Ag2S (n-type) by measurement -> band gap 1.2 eV
Cs2ZnSi3S8 (triclinic) by measurement -> band gap 3.65 eV
K2.5Bi8.5Se14 (298 K) by measurement -> band gap 0.56 eV
BN (cubic) by measurement -> band gap 6.36 eV
RhAsS by measurement -> band gap 1.2 eV
Sn17Zn7P22Br8 (clathrate-I, thermal gap from intrinsic conductivity, temperature-dependent conductivity) by measurement -> band gap 0.15 eV
BN (P63/mmc, hexagonal h-BN, inelastic electron scattering) by measurement -> band gap 5.9 eV
ZnO (direct, approximate) by measurement -> band gap 3.3 eV
OsSi (cubic) by measurement -> band gap 0.34 eV
Ho2SnSe5 by measurement -> band gap 1.71 eV
WO3 (P21/c, powder, monoclinic I (γ-WO3), quasi-cubic crystals, mixed {002}, {200}, {020} facets) by measurement -> band gap 2.71 eV
ZnS (P63mc, wurtzite, direct, 298 K) by measurement -> band gap 3.66 eV